Laboratory data

formula & method & density [g/cm³] \\
\hline
IrAsTe (pyrite-type derivative, 298 K) & experiment & 11 \\
CdAl2Se4 (tetragonal, chalcopyrite type, calculated from X-ray cell) & experiment & 4.5 \\
Ag6HgSiSe6 (γ, orthorhombic) & experiment & 6.9 \\
FeAl(PO4)(OH)2(H2O) (Aea2, childrenite) & experiment & 3.1 \\
SiO2 (β-quartz, 873 K) & experiment & 2.5 \\
C (P63/mmc, graphite) & experiment & 2.2 \\
BaSn2.16Pb0.84 (P63/mmc, Ni3Sn type, X-ray density) & experiment & 7.4 \\
Ca2Al2Si3O10(OH)2 (prehnite, approximate, natural mineral) & experiment & 2.9 \\
(NH4)2MnCl4(H2O)2 (P42/mnm, K2CuCl4(H2O)2 type, tetragonal) & experiment & 1.9 \\
LiFe(WO4)2 (C2/c, X-ray density) & experiment & 7.2 \\
Cr2O3 (rhombohedral, 298 K) & experiment & 5.2 \\
NiAs (hexagonal) & experiment & 7.6 \\